As measured, KH2PO4 (tetragonal, r41) is found to have a Pockels coefficient of 8.6 pm/V.
Ba2NaNb5O15 (r33, Fe-doped) was studied experimentally, and its Pockels coefficient equals 57 pm/V.
NH4H2PO4 (tetragonal (-42m), r63, low frequency) was studied experimentally, and its Pockels coefficient equals -8.5 pm/V.
Ba2NaNb5O15 (at 633 nm, orthorhombic mm2, r33, unclamped (low frequency)) was studied experimentally, and its Pockels coefficient equals 48 pm/V.